Measured properties

As measured, GaAs (acceptor on Ga site, for Mg) is found to have a defect level above the valence band of 0.03 eV. As measured, GaAs (deep acceptor, Fe3+/Fe2+ transition, Ga site, ground state, for Fe) is found to have a defect level above the valence band of 0.49 eV. As measured, Ge (donor, substitutional, for Au) is found to have a defect level above the valence band of 0.05 eV. GaN (carbon on N site with interstitial hydrogen, for C_N-H_i complex) was studied experimentally, and its defect level above the valence band equals 0.15 eV. GaP (F-43m, zincblende, shallow acceptor, Ga site, for Be) was studied experimentally, and its defect level above the valence band equals 0.0566 eV. Si (hole trap, for Cu) was studied experimentally, and its defect level above the valence band equals 0.35 eV. Si (substitutional, second level, -/2-, for Zn) was studied experimentally, and its defect level above the valence band equals 0.617 eV. As measured, ZnSe (double acceptor level (=/-), for Zn vacancy) is found to have a defect level above the valence band of 0.66 eV. As measured, Si (double acceptor, second ionization, for Ni) is found to have a defect level above the valence band of 0.7 eV. Si (second donor level (+/++), negative-U, for vacancy) was studied experimentally, and its defect level above the valence band equals 0.13 eV. ZrO2 (film, nanocrystalline, for O vacancy) was studied experimentally, and its defect level above the valence band equals 4.2 eV. Si (hole trap, for Cu) was studied experimentally, and its defect level above the valence band equals 0.53 eV. As measured, Si (acceptor, for Ni) is found to have a defect level above the valence band of 0.18 eV. Si (acceptor, dislocated crystal, corrected for electrostatic shift, for dislocation) was studied experimentally, and its defect level above the valence band equals 0.37 eV. As measured, Ge (acceptor, for Ga) is found to have a defect level above the valence band of 0.01 eV. As measured, Si (for Ag-H complex) is found to have a defect level above the valence band of 0.28 eV. GaAs (acceptor, semi-insulating p-type; charge state assignment (Cr3+ or Cr2+) disputed, for Cr, 95 K) was studied experimentally, and its defect level above the valence band equals 0.77 eV. As measured, CdSe (acceptor, for Cd deficiency) is found to have a defect level above the valence band of 0.6 eV. As measured, GaN (carbon-related deep level, for C) is found to have a defect level above the valence band of 0.86 eV. Si (acceptor, substitutional, for Al) was studied experimentally, and its defect level above the valence band equals 0.06903 eV. As measured, Si (acceptor, for Zn) is found to have a defect level above the valence band of 0.3 eV. As measured, InP (acceptor, substitutional, for Fe, 1.3 K) is found to have a defect level above the valence band of 0.785 eV. Ge (acceptor, dislocation-free material, for divacancy-hydrogen complex (V2H)) was studied experimentally, and its defect level above the valence band equals 0.071 eV. As measured, Ge (acceptor, ionization energy in p-type Ge, for Ni) is found to have a defect level above the valence band of 0.23 eV. As measured, GaAs (acceptor, for Ge, 300 K) is found to have a defect level above the valence band of 0.043 eV. InP (deep acceptor, Fe3+/Fe2+ (5E ground state), In site, optical onset, for Fe) was studied experimentally, and its defect level above the valence band equals 0.78 eV. As measured, Si (acceptor, thermal ionisation energy, for Tl) is found to have a defect level above the valence band of 0.23 eV. As measured, GaAs (for Cr) is found to have a defect level above the valence band of 0.7 eV. SiC (P63mc, 6H, acceptor, thermal ionisation energy, for B) was studied experimentally, and its defect level above the valence band equals 0.39 eV. Si (hydrogenated Rh-doped sample, for RhH1 complex) was studied experimentally, and its defect level above the valence band equals 0.5 eV. Ge (donor, D+ state, for Co) was studied experimentally, and its defect level above the valence band equals 0.09 eV. SiC (P63mc, 6H, acceptor, from fit to absorption band, for Al) was studied experimentally, and its defect level above the valence band equals 0.27 eV.